Measured properties

Q: What resistivity has been measured for NpRh2Sn (Pnma, polycrystal, Fe3C type, 8% Np/Rh antisite disorder, as-cast, 298 K)?
A: 129 μΩ cm.

Q: What resistivity has been measured for Sn (electrical conductivity, 423 K)?
A: 18.8 μΩ cm.

Task: give the experimental result for Al0.0232Cu0.9768 (273 K).
Answer: resistivity 4.46 μΩ cm

Task: give the experimental result for BaRuO3 (perovskite, 300 K).
Answer: resistivity 1800 μΩ cm

Q: What resistivity has been measured for Ag0.942Pt0.058 (10 wt% Pt)?
A: 5.8 μΩ cm.

Task: give the experimental result for Cu0.879Au0.121 (alloy, 70 wt% Cu, 293 K).
Answer: resistivity 7.25 μΩ cm

Task: give the experimental result for W (Im-3m, bcc, 273 K).
Answer: resistivity 5 μΩ cm

Q: What resistivity has been measured for Au (polycrystal, interconnect wire)?
A: 2.22 μΩ cm.

Task: give the experimental result for MoSi2 (193 K).
Answer: resistivity 18.9 μΩ cm

Q: What resistivity has been measured for Zn (293 K)?
A: 6.12 μΩ cm.

Task: give the experimental result for Au (Fm-3m, fcc, 295 K).
Answer: resistivity 2.21 μΩ cm

Q: What resistivity has been measured for Al (electrical conductivity)?
A: 2.63 μΩ cm.